Measured properties

Experiments find that SiC (4H, diode labelled 700 C, ideality factor 1.23, with Ti) has a Schottky barrier for electrons of 1.19 eV.
Experiments find that Si ((111) face, n-type Si, polycrystalline metal, UHV cleaved, with Fe, 80 K) has a Schottky barrier for electrons of 0.71 eV.